Laboratory data

compound	unit cell (measured)
Y2Ge3 (P6/mmm, AlB2 type)	a = 3.96 Å, c = 4.14 Å
AgI (F-43m, miersite, sphalerite type, 298 K)	a = 6.495 Å